{"formula": "HFeO2 (Pnma, goethite, calculated from X-ray cell)", "source": "experimental", "density [g/cm³]": 4.2}
{"formula": "Cu12Sb4S13 (tetrahedrite)", "source": "experimental", "density [g/cm³]": 4.9}
{"formula": "Sr2CdGe2OS6 (tetragonal)", "source": "experimental", "density [g/cm³]": 3.7}
{"formula": "Na2CO3(H2O)7 (Pbca)", "source": "experimental", "density [g/cm³]": 1.5}
{"formula": "Al2(SO4)3(H2O)18 (given as specific gravity, 290 K)", "source": "experimental", "density [g/cm³]": 1.7}
{"formula": "SiC (hexagonal (moissanite))", "source": "experimental", "density [g/cm³]": 3.2}
{"formula": "In2S3 (β)", "source": "experimental", "density [g/cm³]": 4.6}
{"formula": "As (α (grey, rhombohedral))", "source": "experimental", "density [g/cm³]": 5.7}
{"formula": "Ga2S3 (P63mc, β, wurtzite, high-temperature)", "source": "experimental", "density [g/cm³]": 3.6}
{"formula": "Pr2O3", "source": "experimental", "density [g/cm³]": 6.9}
{"formula": "Mg(NO3)2(H2O)6 (298 K)", "source": "experimental", "density [g/cm³]": 1.6}
{"formula": "CaSi (orthorhombic, 298 K)", "source": "experimental", "density [g/cm³]": 2.4}
{"formula": "Pb9Sb22S42 (zinkenite)", "source": "experimental", "density [g/cm³]": 5.3}
{"formula": "La (double hexagonal close packed, near room temperature)", "source": "experimental", "density [g/cm³]": 6.2}
{"formula": "Fe2O3 (R-3c, hematite, 298 K)", "source": "experimental", "density [g/cm³]": 5.3}
{"formula": "Mo6S3Br6 (Cmcm, X-ray density, 297 K)", "source": "experimental", "density [g/cm³]": 5.7}